CaSnO3's band gap is 4.4 eV. What is the band gap of K2Sn2S5? It is about 2.36 eV. The band gap of Ag3Sn is 0 eV, as it is metallic. It takes around 1.72 eV to lift an electron across the band gap of Cu2BaSnSe4. Consider CsBa2SnS4Cl, which has a band gap of 2.6 eV. Consider Cs2SnI2Cl2, which has a band gap of approximately 2.62 eV.